| formula | band gap [eV], experimental |
|---|---|
| GaAs (cubic (Td), direct) | 1.5 |